formula & method & refractive index \\
\hline
Yb0.08Y0.92Al3(BO3)4 (at 656.28 nm, 8 at.% Yb on Y site, in the basal plane) & experiment & 1.7718 \\
LiTaO3 (at 633 nm, trigonal (3m), along c) & experiment & 2.18 \\
Cs2UO2Cl4 (at 589 nm, least principal value) & experiment & 1.608 \\
SiO (at 632.8 nm) & experiment & 1.965 \\
Al(OH)3 (P-31m, at 589 nm, bayerite, average index) & experiment & 1.583 \\
MnSO4(H2O)4 (at 589 nm, greatest principal value) & experiment & 1.521 \\
Nd2O3 (film, at 500 nm, substrate at 260 C) & experiment & 2.05 \\
Y2O3 (at 589 nm, cubic) & experiment & 1.93 \\
Cu2O (at 589 nm, cuprite) & experiment & 2.84 \\
CaPb3Al2Si10O24(OH)6 (P63/mmc, at 589 nm, wickenburgite, in the basal plane) & experiment & 1.6918 \\
SiO2 (amorphous, at 193.5 nm, fused quartz) & experiment & 1.5605 \\
LiAlSiO4 (at 589 nm, low eucryptite, trigonal, least principal value) & experiment & 1.572 \\